Measured properties

composition, source, formation enthalpy [kJ/mol]
BaCrO4 (298 K), experimental, -1430
"Ca6Al2(SO4)3(OH)12(H2O)26 (ettringite, 298 K)", experimental, -17500